Values from experiment

Rb2Co(SO4)2(H2O)6 (for Co, 298 K) by measurement -> effective paramagnetic moment 4.9 μB
PrZn2 (Imma, KHg2 type, for Pr) by measurement -> effective paramagnetic moment 3.6 μB
GdB4 (for Gd) by measurement -> effective paramagnetic moment 8.1 μB
Co(NH3)6Cl3 (low-spin d6, only temperature-independent paramagnetism, for Co, 300 K) by measurement -> effective paramagnetic moment 0.46 μB
La0.75Ca0.25MnO3 (Curie-Weiss fit at 1610 Oe, for Mn) by measurement -> effective paramagnetic moment 4.6 μB
SmNiSi2 (Cmcm, CeNiSi2 type, for Sm) by measurement -> effective paramagnetic moment 0.88 μB
Ni (from Curie-Weiss fit above Curie temperature, for Ni) by measurement -> effective paramagnetic moment 1.6 μB
EuZn2 (CaZn2 type, for Eu) by measurement -> effective paramagnetic moment 8.2 μB